Bi2Sr2CaCu2O8 (sample-dependent) was studied experimentally, and its superconducting temperature equals 61 K. GdBa2Cu2.85Zn0.15O6.96 was studied experimentally, and its superconducting temperature equals 37 K. As measured, Tl2Ba2CuO6 (Tl-2201, nominal formula, Tl:Ba:Cu = 0.634:0.654:0.346) is found to have a superconducting temperature of 90 K. Nb3Ge (Pm-3n, film, A15, co-sputtered on Nb-Ir, nearly stoichiometric) was studied experimentally, and its superconducting temperature equals 20 K.